Laboratory data

Al | measured | density 2713 kg/m³
Pr2Fe14B (tetragonal R2Fe14B) | measured | density 7470 kg/m³
Te (trigonal 32) | measured | density 6260 kg/m³
Co (approximate) | measured | density 8904 kg/m³